Laboratory data

## PuI3 (PuBr3 type)
Measured results
unit cell: c = 9.96 Å

## H2O (ice Ic (cubic))
Measured results
unit cell: a = 6.35 Å

## PbNCa3 (Pm-3m, cubic antiperovskite)
Measured results
unit cell: a = 4.96 Å

## Cu3Sn (P63/mmc, ε, A3, approximate composition)
Measured results
unit cell: a = 2.76 Å, c = 4.32 Å

## LaNi4.5Al0.5 (P6/mmm, CaCu5 type)
Measured results
unit cell: c = 4.02 Å

## ZrSiO4 (I41/amd, powder, zircon, natural, annealed 1 h at 1100 C in borate flux)
Measured results
unit cell: a = 6.6 Å, c = 6.01 Å

## CdYb2S4 (Fd-3m, spinel)
Measured results
unit cell: a = 11.07 Å

## Cu2GeS3 (cubic, high-temperature allotrope)
Measured results
unit cell: a = 5.32 Å

## LaPt0.25Ga3.75 (I4/mmm, BaAl4 type)
Measured results
unit cell: a = 4.41 Å, c = 10.33 Å

## AgYS2 (monoclinic AgYbS2 type)
Measured results
unit cell: a = 7.66 Å, b = 7.66 Å, c = 12.02 Å

## Y3Al5O12 (Ia-3d, garnet, regression of lattice parameter data, value at 0 C, 273 K)
Measured results
unit cell: a = 12 Å

## CeAs (Fm-3m, B1)
Measured results
unit cell: a = 6.08 Å

## K0.33MoO3 (monoclinic red bronze)
Measured results
unit cell: a = 14.28 Å, b = 7.72 Å, c = 6.39 Å

## LuB6 (Pm-3m, CaB6 type)
Measured results
unit cell: a = 4.11 Å

## Al(OH)3 (bayerite)
Measured results
unit cell: a = 5.01 Å, c = 4.69 Å

## CsBO2 (cubic)
Measured results
unit cell: a = 6.82 Å

## GeSe0.95Te0.05 (orthorhombic, 762 K)
Measured results
unit cell: a = 4.37 Å, b = 3.91 Å, c = 10.97 Å

## Cd0.5Ga2InS5 (hexagonal)
Measured results
unit cell: a = 3.81 Å, c = 30.64 Å

## Nd0.5Sr0.35Na0.15MnO3 (polycrystal, orthorhombic perovskite, Pbnm, 300 K)
Measured results
unit cell: a = 5.47 Å, b = 5.43 Å, c = 7.64 Å

## TlGaSe2 (monoclinic)
Measured results
unit cell: a = 10.77 Å, c = 15.63 Å

## Zr0.1Rh0.9 (Rh solid solution, quenched from 1600 C)
Measured results
unit cell: a = 3.84 Å

## Zn0.66Cd0.34Se0.93Te0.07 (film, epitaxial layer, 298 K)
Measured results
unit cell: a = 5.82 Å

## Bi4Ti3O12 (Aurivillius, B1a1)
Measured results
unit cell: c = 32.82 Å

## AlAu4 (β', cP20)
Measured results
unit cell: a = 6.92 Å